GaP (F-43m, zincblende, indirect, 300 K) by measurement -> band gap 2.25 eV
AgIn5S8 (Fd-3m, cubic spinel, direct, 300 K) by measurement -> band gap 1.8 eV
SnO2 (n-type) by measurement -> band gap 3.5 eV
BiPO4 (approximate value) by measurement -> band gap 4.2 eV
Cu3BiS3 (wittichenite) by measurement -> band gap 1.2 eV
CdS (hexagonal, direct, 300 K) by measurement -> band gap 2.42 eV
Cu2PbSiS4 (α, trigonal) by measurement -> band gap 1.69 eV
PbS by measurement -> band gap 0.3 eV